Reported measurements

- Hg2Br2 (298 K): formation enthalpy (lab-measured) -206.7 kJ/mol
- AgO (298 K): formation enthalpy (lab-measured) -14 kJ/mol
- HfF4 (monoclinic): formation enthalpy (lab-measured) -1931 kJ/mol
- CrF2 (298 K): formation enthalpy (lab-measured) -761.5 kJ/mol
- S (P21/c, β, monoclinic, 298 K): formation enthalpy (lab-measured) 0.33 kJ/mol
- SnCl2 (298 K): formation enthalpy (lab-measured) -328 kJ/mol
- MoO3 (orthorhombic, 298.15 K): formation enthalpy (lab-measured) -745.17 kJ/mol
- Cr2O3: formation enthalpy (lab-measured) -1120 kJ/mol